Values from experiment

formula	ordered moment (lab-measured) [μB]
UGa2 (spin-only magnetic contributions assumed, for U, 4.2 K)	2.28
CePt3Si (P4mm, tetragonal P4mm, CePt3B type, approximate, for Ce)	0.16